Measured properties

- ThO2 (listed density 9110 kg/m3, 1000 K): thermal conductivity (measured) 3.68 W/(m K)
- BaY2F8 (along b, 298 K): thermal conductivity (measured) 3.5 W/(m K)
- ZrO2 (film, 293 K): thermal conductivity (measured) 1.88 W/(m K)
- Fe (400 K): thermal conductivity (measured) 69.5 W/(m K)
- Pd (fcc, room temperature or 0-100 C mean): thermal conductivity (measured) 70.3 W/(m K)
- Mo (2477 K): thermal conductivity (measured) 86.2 W/(m K)
- UN (Fm-3m, rocksalt, 473 K): thermal conductivity (measured) 18 W/(m K)
- YAlO3 (Pnma, orthorhombic, undoped, 300 K): thermal conductivity (measured) 11 W/(m K)
- BAs (F-43m, zincblende, two-step CVT growth): thermal conductivity (measured) 1200 W/(m K)
- Rb (100 K): thermal conductivity (measured) 60 W/(m K)
- Al2O3 (ceramic, 99.9% alumina): thermal conductivity (measured) 30 W/(m K)
- SrTiO3 (La-doped, 1000 K): thermal conductivity (measured) 3.2 W/(m K)
- TiNbAlC (lattice part, Wiedemann-Franz electronic part subtracted, 298 K): thermal conductivity (measured) 7.2 W/(m K)
- Ce (polycrystal, 373.2 K): thermal conductivity (measured) 13 W/(m K)
- Ni0.78Cr0.22 (approximate, composition converted from wt%, 973 K): thermal conductivity (measured) 23 W/(m K)
- Ba4In8Sb16 (total, ingot sample, p-type, 298 K): thermal conductivity (measured) 1.7 W/(m K)